Measured properties

[experimental] NpCl3 (P63/m, Y(OH)3 type): unit cell = a = 7.42 Å, c = 4.28 Å
[experimental] KPF6 (β, 243 K): unit cell = a = 7.1 Å, c = 7.79 Å
[experimental] Sb2O3 (valentinite, orthorhombic): unit cell = a = 4.91 Å, b = 12.47 Å, c = 5.42 Å
[experimental] PrCuSn (P63/mmc, CaIn2 type): unit cell = a = 4.58 Å, c = 7.76 Å
[experimental] CoZr (Pm-3m, CsCl type): unit cell = a = 3.18 Å
[experimental] NiRb2(PO3)4 (P21/n setting): unit cell = a = 11.23 Å, b = 12.77 Å, c = 7.73 Å
[experimental] K (Im-3m, bcc): unit cell = a = 5.33 Å
[experimental] CeNi5 (P6/mmm, D2d): unit cell = a = 4.86 Å, c = 4 Å
[experimental] K2SrFe(NO2)6 (J2_1 or related type): unit cell = a = 10.32 Å
[experimental] CuDy3SnSe7 (hexagonal): unit cell = a = 10.14 Å, c = 6.38 Å
[experimental] V2O5 (oP14): unit cell = a = 11.52 Å
[experimental] Ge130P42Te21 (P42/mnm, type-III clathrate): unit cell = a = 19.95 Å, c = 10.44 Å
[experimental] Ni5.46GeSe2 (tetragonal): unit cell = a = 3.61 Å, c = 18.28 Å
[experimental] SrPrGaO4 (tetragonal): unit cell = a = 3.81 Å, c = 12.53 Å
[experimental] Cu2Pb5(SO4)3(CO3)(OH)6 (caledonite): unit cell = a = 20.09 Å
[experimental] Se (trigonal (A8)): unit cell = a = 4.36 Å, c = 4.96 Å
[experimental] Ni(ClO4)2(H2O)6 (P6/mmm): unit cell = a = 15.53 Å, c = 5.17 Å
[experimental] Gd2O3 (Ia-3): unit cell = a = 10.79 Å
[experimental] SiC (cubic): unit cell = a = 4.36 Å
[experimental] PmOF (Fm-3m, cubic fluorite): unit cell = a = 5.56 Å
[experimental] NdFe10.5V1.5 (I4/mmm, ThMn12 type): unit cell = a = 8.56 Å, c = 4.77 Å
[experimental] U3Si2 (P4/mbm, tetragonal): unit cell = a = 7.32 Å, c = 3.9 Å
[experimental] Cu3HoS3 (P-3, trigonal): unit cell = a = 3.88 Å, c = 6.36 Å
[experimental] SnTe (Fm-3m, rocksalt): unit cell = a = 6.31 Å